composition & method & reflectance [%] \\
\hline
GaAs (at 351 nm) & experiment & 42 \\
HgS (at 700 nm, cinnabar, maximum) & experiment & 27 \\
Cu (film, at 600 nm, fresh vacuum-deposited surface) & experiment & 93.3 \\
Si (at 532 nm, 20 degree incidence, low fluence, 298 K) & experiment & 37 \\
NiSbS (ullmannite, white light (3050 K source), relative to pyrite 54.5%, 298 K) & experiment & 47.5 \\
Au (at 470 nm, polished mineral surface, in air) & experiment & 39 \\
Cr (at 600 nm, polished, near-normal incidence) & experiment & 55.5 \\
Cu (at 5000 nm, polished mirror, 2.3 nm smoothness) & experiment & 98.6 \\